[measured] As4S4: melting point = 320 °C
[measured] I2 (orthorhombic): melting point = 113 °C
[measured] Mg2SiO4 (forsterite): melting point = 1888 °C
[measured] Th2Se3 (Pnma, Sb2S3 type, incongruent, peritectic decomposition): melting point = 1480 °C